Task: give the experimental result for Sr2TmRuO6 (double perovskite).
Answer: Néel temperature 36 K

Task: give the experimental result for VI2 (P-3m1, CdI2 type).
Answer: Néel temperature 15 K

Q: What Néel temperature has been measured for FeI2?
A: 10 K.

Task: give the experimental result for Er (ferromagnetic below 19 K).
Answer: Néel temperature 80 K

Task: give the experimental result for TbSb (Fm-3m, NaCl type).
Answer: Néel temperature 15.5 K

Q: What Néel temperature has been measured for ZnCr2Se4 (cubic, screw (helical) magnetic structure)?
A: 20 K.

Q: What Néel temperature has been measured for GdAlO3 (orthorhombic perovskite)?
A: 3.89 K.

Q: What Néel temperature has been measured for Fe0.03Cr0.96V0.01?
A: 108 K.

Task: give the experimental result for DyNi2B2C (zero field).
Answer: Néel temperature 10.3 K

Task: give the experimental result for Gd10Cl17C4.
Answer: Néel temperature 25 K

Task: give the experimental result for Cr0.994Os0.006.
Answer: Néel temperature 465 K

Task: give the experimental result for Cr3Se4 (powder, monoclinic, NiAs-derived).
Answer: Néel temperature 80 K

Q: What Néel temperature has been measured for CeRu2Al10?
A: 27 K.

Task: give the experimental result for Ba2Cu3O4Cl2 (I4/mmm, upper ordering temperature, Cu_A sublattice).
Answer: Néel temperature 337 K

Task: give the experimental result for Na2IrO3.
Answer: Néel temperature 15 K

Task: give the experimental result for (NH4)2Mn(SO4)2(H2O)6 (canted antiferromagnet, broad transition).
Answer: Néel temperature 0.176 K